{"formula": "GaAs (semi-insulating)", "source": "measured", "thermal conductivity [W/(m K)]": 41.8}
{"formula": "Sn (β, 473 K)", "source": "measured", "thermal conductivity [W/(m K)]": 56.5}
{"formula": "BeO (99.5% dense, 1273 K)", "source": "measured", "thermal conductivity [W/(m K)]": 28.5}
{"formula": "Bi1.04Cu1.05Se0.99Br0.01O (300 K)", "source": "measured", "thermal conductivity [W/(m K)]": 1.3}
{"formula": "Sm2Zr2O7 (Fd-3m, pyrochlore, 1473 K)", "source": "measured", "thermal conductivity [W/(m K)]": 1.5}
{"formula": "S (amorphous, 150 K)", "source": "measured", "thermal conductivity [W/(m K)]": 0.175}
{"formula": "W (bcc, 298 K)", "source": "measured", "thermal conductivity [W/(m K)]": 174}
{"formula": "BeO (1500 K)", "source": "measured", "thermal conductivity [W/(m K)]": 21.5}